{"formula": "InP (direct gap E0)", "source": "measured", "pressure slope of the gap [meV/GPa]": 85}
{"formula": "TlSe (I4/mcm, TlSe type, indirect)", "source": "measured", "pressure slope of the gap [meV/GPa]": -185}
{"formula": "Si (amorphous, optical gap)", "source": "measured", "pressure slope of the gap [meV/GPa]": -10}
{"formula": "GaP (indirect, Gamma-X)", "source": "measured", "pressure slope of the gap [meV/GPa]": -11}
{"formula": "ZnSe (direct gap, linear coefficient, optical absorption, 300 K)", "source": "measured", "pressure slope of the gap [meV/GPa]": 79}
{"formula": "Ga0.5In0.5P (film, partially ordered epilayer (sample C), linear term of quadratic fit, photoluminescence, 298 K)", "source": "measured", "pressure slope of the gap [meV/GPa]": 83}
{"formula": "TlInSe1.9S0.1 (TlSe type, indirect gap, optical absorption)", "source": "measured", "pressure slope of the gap [meV/GPa]": -145}
{"formula": "TlInSe2 (I4/mcm, TlSe type, indirect gap, optical absorption)", "source": "measured", "pressure slope of the gap [meV/GPa]": -148}